Measured properties

Experiments find that BP (at 589 nm) has a refractive index of 3.25.
Experiment gives Mg(OH)2 (at 589 nm, brucite, along extraordinary) a refractive index of 1.585.
Experiment gives Na3PO4(H2O)8 (at 589 nm, greatest principal value) a refractive index of 1.471.
Experiments find that RbBr (at 1550 nm) has a refractive index of 1.53.
Experiments find that SiO2 (at 656 nm, α-quartz, in the basal plane) has a refractive index of 1.5419.
Experiments find that MgAl2O4 (Fd-3m, at 589 nm, spinel, natural) has a refractive index of 1.718.
Experiment gives SiC (P63mc, at 650.9 nm, 2H, along c) a refractive index of 2.6892.
Experiment gives BeSeO4 (at 589 nm, only one index listed) a refractive index of 1.542.
Experiments find that ZnS (P63mc, at 10600 nm, wurtzite, along c) has a refractive index of 2.219.
Experiment gives CaMn2O4 (Pbcm, at 589 nm, marokite, approximate value, least principal value) a refractive index of 2.1.
Experiments find that Zn2SiO4 (at 589 nm, middle principal value) has a refractive index of 1.689.
Experiment gives Na3Mn(PO4)(CO3) (P21/m, at 589 nm, sidorenkite, greatest principal value) a refractive index of 1.585.
Experiments find that KCl (at 27000 nm) has a refractive index of 1.3128.
Experiment gives SnO2 (at 470 nm, bulk) a refractive index of 2.
Experiment gives ZrSiO4 (at 589 nm, zircon, natural hyacinth, Ceylon, in the basal plane) a refractive index of 1.9239.
Experiments find that GaRb(SO4)2(H2O)12 (Pa-3, at 589 nm, alum H4_13) has a refractive index of 1.4658.